According to lab measurements, RbI (Fm-3m, B1, 298.15 K) has a standard entropy of 118.4 J/(mol K).
In the laboratory, Ti4O7 (298 K) shows a standard entropy of 198.74 J/(mol K).
In the laboratory, CuO (298 K) shows a standard entropy of 42.66 J/(mol K).
In the laboratory, Li (Im-3m, bcc, 298 K) shows a standard entropy of 29.115 J/(mol K).
In the laboratory, Ca3Si2O7 (rankinite, 298.15 K) shows a standard entropy of 210.6 J/(mol K).
According to lab measurements, InI has a standard entropy of 124 J/(mol K).
In the laboratory, C (P63/mmc, graphite, 298 K) shows a standard entropy of 5.694 J/(mol K).
According to lab measurements, BeO (298 K) has a standard entropy of 14 J/(mol K).
According to lab measurements, SiO2 (α-quartz, 298.15 K) has a standard entropy of 41.5 J/(mol K).
In the laboratory, Ti (α, 298 K) shows a standard entropy of 30.54 J/(mol K).
In the laboratory, Cr (298 K) shows a standard entropy of 23.76 J/(mol K).
In the laboratory, Re (298 K) shows a standard entropy of 37.2 J/(mol K).
According to lab measurements, Pt (Fm-3m, fcc, 298 K) has a standard entropy of 41.8 J/(mol K).
According to lab measurements, SnS (α, 298 K) has a standard entropy of 77 J/(mol K).
According to lab measurements, NaAlSi2O6(H2O) (analcime, 298.15 K) has a standard entropy of 234.43 J/(mol K).
In the laboratory, BiCl3 shows a standard entropy of 177.1 J/(mol K).
In the laboratory, ZnFe2O4 shows a standard entropy of 151.67 J/(mol K).
According to lab measurements, La2(MoO4)3 (monoclinic) has a standard entropy of 390 J/(mol K).
In the laboratory, FeCl2 (298 K) shows a standard entropy of 120.1 J/(mol K).
According to lab measurements, CuO (tenorite, 298.15 K) has a standard entropy of 42.63 J/(mol K).
In the laboratory, MnO (298 K) shows a standard entropy of 59.83 J/(mol K).
According to lab measurements, Bi (298 K) has a standard entropy of 56.8 J/(mol K).
According to lab measurements, Nd (298.15 K) has a standard entropy of 71.5 J/(mol K).
According to lab measurements, CsNO2 (cubic, 298 K) has a standard entropy of 181.2 J/(mol K).